Reported measurements

As measured, NaBF4 (ferruccite) is found to have a unit cell of a = 6.26 Å, b = 6.78 Å, c = 6.83 Å.